## Sn2OSO4 (Sn2 site, shortest of four bonds, for Sn-O)
Lab-measured results
bond length: 2.14 Å

## Ca (P63/mmc, γ, hcp, for Ca-Ca, 723 K)
Lab-measured results
bond length: 3.988 Å

## Hg3(AsF6)2 (within linear Hg3 2+ cation, for Hg-Hg)
Lab-measured results
bond length: 2.55 Å

## Na7Zr6F31 (terminal F, for Zr-F)
Lab-measured results
bond length: 2.03 Å

## La0.85Ba0.15MnO3 (perovskite, for Mn-O)
Lab-measured results
bond length: 1.9569 Å

## SiC (amorphous, amorphised by Na ion irradiation, for Si-C)
Lab-measured results
bond length: 1.93 Å

## Mg2SiO4 (Pnma, forsterite, Si-O(1) bond, for Si-O, 298 K)
Lab-measured results
bond length: 1.614 Å

## CoAsS (for Co-As)
Lab-measured results
bond length: 2.4 Å

## YbC2 (I4/mmm, CaC2 type, for Yb-C, 297 K)
Lab-measured results
bond length: 2.405 Å

## S (Fddd, α (orthorhombic), for S-S)
Lab-measured results
bond length: 2.037 Å

## CrO3 (shortest, terminal O(3), no thermal correction, for Cr-O)
Lab-measured results
bond length: 1.576 Å

## KIn5S8 (C2/m, shortest K-S distance, K disordered in channels, for K-S)
Lab-measured results
bond length: 3.26 Å